Measured properties

## CaCo(OH)(AsO4) (P212121, cobaltaustinite)
Measured results
density: 4.24 g/cm³

## Yb (fcc)
Measured results
density: 6.96 g/cm³

## Sn (white, 77 K)
Measured results
density: 7.367 g/cm³

## SiO2 (amorphous, fused quartz, from specific gravity)
Measured results
density: 2.2 g/cm³

## NiTe2 (P-3m1, hexagonal, 300 K)
Measured results
density: 7.575 g/cm³

## Ce2S3 (α)
Measured results
density: 5.18 g/cm³

## Pb5(VO4)3Cl (vanadinite, from specific gravity)
Measured results
density: 6.88 g/cm³

## CoSi (P213, FeSi type)
Measured results
density: 6.506 g/cm³

## ZrSi2 (Cmcm, C49 orthorhombic)
Measured results
density: 4.73 g/cm³

## Tm3Al5O12 (Ia-3d, garnet)
Measured results
density: 6.48 g/cm³

## P4S4 (298 K)
Measured results
density: 2.22 g/cm³

## Mg3TeO6 (rhombohedral Mg3TeO6 type)
Measured results
density: 4.47 g/cm³

## Cs2Te(S2O3)2(H2O)1.5 (Pnma, orthorhombic)
Measured results
density: 3.11 g/cm³

## P (white, β)
Measured results
density: 1.88 g/cm³

## Ba3Ni2Fe24O41 (Z-type hexaferrite)
Measured results
density: 5.35 g/cm³

## AgI (miersite (α), 303 K)
Measured results
density: 5.683 g/cm³

## Co(NH3)4(NO2)2NO3 (orthorhombic, 290 K)
Measured results
density: 1.922 g/cm³

## As2O3 (claudetite, polymeric form)
Measured results
density: 4.23 g/cm³

## FeCr2S4 (Fd-3m, spinel, experimental density)
Measured results
density: 3.83 g/cm³

## Ca3Al2Si3O12 (grossularite)
Measured results
density: 3.594 g/cm³

## MoOPO4 (P4/n, directly measured density)
Measured results
density: 4.06 g/cm³

## K2SiF6 (hieratite)
Measured results
density: 2.67 g/cm³

## KAlSi2O6 (Ia-3d, high leucite, cubic, 898 K)
Measured results
density: 2.394 g/cm³

## HgCl2 (293 K)
Measured results
density: 5.45 g/cm³